formula & method & unit cell \\
\hline
Gd2(MoO4)3 (β, orthorhombic ferroelectric) & experiment & a = 10.39 Å, b = 10.42 Å, c = 10.7 Å \\